formula & method & refractive index \\
\hline
Ca6Al2O9(H2O)33 (at 589 nm, along c) & experiment & 1.466 \\
BaSO4 (Pnma, at 589 nm, baryte, middle principal value, 223 K) & experiment & 1.6383 \\
FeSO4(H2O)7 (P21/c, at 589 nm, melanterite, middle principal value) & experiment & 1.479 \\
CaF2 (at 404.66 nm, 293 K) & experiment & 1.4415 \\
UO2 (Fm-3m, fluorite) & experiment & 2.35 \\
CdTe (below the gap) & experiment & 2.67 \\
CaNdAl3O7 (P-421m, at 589 nm, melilite type, along c) & experiment & 1.753 \\
CaAl2Si7O18(H2O)7 (C2/m, at 589 nm, stilbite, greatest principal value) & experiment & 1.5 \\
YVO4 (I41/amd, at 589 nm, wakefieldite, synthetic, in the basal plane) & experiment & 2 \\
Na2S2O3(H2O)5 (at 589 nm, monoclinic, single listed value) & experiment & 1.5079 \\
BaSO4 (Pnma, at 589 nm, baryte, least principal value, 843 K) & experiment & 1.6252 \\
HFe(SO4)2(H2O)4 (Pnma, at 589 nm, rhomboclase, least principal value) & experiment & 1.534 \\
ZnS (at 546 nm, cubic (-43m)) & experiment & 2.384 \\
NaAlSiO4 (at 589 nm, carnegieite, triclinic, greatest principal value) & experiment & 1.514 \\
Zn5(CO3)2(OH)6 (at 589 nm, hydrozincite, greatest principal value) & experiment & 1.75 \\
AlSb (at 4000 nm, 300 K) & experiment & 3.182 \\
CaSi6Al2O16(H2O)7 (at 589 nm, stilbite, greatest principal value) & experiment & 1.5 \\
KAlSi2O6 (at 589 nm, leucite, mean index) & experiment & 1.51 \\
NaAl(SO4)2(H2O)6 (P21/c, at 589 nm, tamarugite, least principal value) & experiment & 1.484 \\
SrF2 (at 2000 nm, cubic) & experiment & 1.429 \\
AlN (at 589 nm) & experiment & 2.154 \\
K2Fe(SO4)2(H2O)6 (at 589 nm, Tutton's salt, least principal value) & experiment & 1.4759 \\
BaCO3 (pigment) & experiment & 1.6 \\
KAlSiO4 (at 589 nm, kaliophilite, greatest principal value) & experiment & 1.537 \\
Fe2SiO4 (at 589 nm, fayalite, middle principal value) & experiment & 1.864 \\
Mn7(AsO4)2(OH)8 (at 589 nm, allactite) & experiment & 1.799 \\
YLiF4 (I41/a, along c) & experiment & 1.477 \\
Al2O3 (at 3000 nm) & experiment & 1.71 \\
CaCO3 (Pnma, at 687 nm, aragonite, middle principal value) & experiment & 1.6758 \\
NaCl (Fm-3m, at 9429 nm, halite, 291 K) & experiment & 1.4983 \\
ZnS (mean index) & experiment & 2.37 \\
Pb5(VO4)3Cl (at 436 nm, vanadinite, along c) & experiment & 2.505 \\